{"formula": "K (Im-3m, bcc)", "source": "measured", "shear modulus [GPa]": 1.3}
{"formula": "Ti2O3", "source": "measured", "shear modulus [GPa]": 94.5}
{"formula": "Zn (hcp, maximum over crystal directions)", "source": "measured", "shear modulus [GPa]": 48.7}
{"formula": "TiO2 (P42/mnm, rutile, Hill average from single-crystal constants, 298 K)", "source": "measured", "shear modulus [GPa]": 112.04}